Experimental results

[measured] Sr0.75Ba0.25Nb2O6 (at 633 nm, tungsten bronze, in the basal plane): refractive index = 2.3117
[measured] Na2WO4(H2O)2 (at 589 nm, greatest principal value, 298 K): refractive index = 1.5695
[measured] TiO2 (P42/mnm, at 687 nm, rutile, in the basal plane): refractive index = 2.5469
[measured] BiF3 (film, at 11000 nm): refractive index = 1.65
[measured] Cu2O: refractive index = 3.041
[measured] Mg(OH)2: refractive index = 1.57
[measured] Fe0.333Zn0.667SO4(H2O)7 (Fe:Zn = 1:2, greatest principal value): refractive index = 1.4867
[measured] Ca5(PO4)3F (P63/m, at 589 nm, fluorapatite, along c): refractive index = 1.6328
[measured] Pb8Al4Si8O20(SO4)2(CO3)4(OH)8 (at 589 nm, kegelite, vibration parallel to {100} plates): refractive index = 1.81
[measured] Bi4Ge3O12 (scintillator, emission peak 480 nm): refractive index = 2.15
[measured] Zn(ClO4)2(H2O)6 (at 589 nm, orthorhombic, lower of two listed indices): refractive index = 1.48
[measured] ZnSe (near infrared, about 1.2-2.4 um, rounded): refractive index = 2.4